Laboratory data

[lab-measured] MnBi (P63/mmc, α (low-temperature phase), 298 K): unit cell = a = 4.283 Å, c = 6.11 Å
[lab-measured] Zr0.925Rh0.075 (β-Zr): unit cell = a = 3.538 Å